Values from experiment

[experimental] Fe (for C, 1073 to 1373 K): diffusion prefactor D0 = 0.0167 cm²/s
[experimental] Pb (for Pb): diffusion prefactor D0 = 1.2 cm²/s
[experimental] Li (polycrystal, for Hg, 331 to 446 K): diffusion prefactor D0 = 1.04 cm²/s
[experimental] Ce (γ, for Ag, 853 to 968 K): diffusion prefactor D0 = 0.25 cm²/s
[experimental] GaAs (solid Ga2S3 source, active S donors, for S): diffusion prefactor D0 = 240 cm²/s
[experimental] Al2O3 (R-3c, corundum, representative literature value, for O, along c): diffusion prefactor D0 = 200 cm²/s
[experimental] W (for B, 1173 to 1573 K): diffusion prefactor D0 = 1.3e-05 cm²/s
[experimental] Ge (unstrained, for Ge): diffusion prefactor D0 = 13.6 cm²/s
[experimental] Fe0.645Al0.355 (polycrystal, for Co): diffusion prefactor D0 = 210 cm²/s
[experimental] Sb (for Sb, along c, 773 to 893 K): diffusion prefactor D0 = 22.1 cm²/s
[experimental] Cu0.992In0.008 (polycrystal, for Cu, 1005 to 1145 K): diffusion prefactor D0 = 0.4 cm²/s
[experimental] Al (for Si, 738 to 873 K): diffusion prefactor D0 = 0.9 cm²/s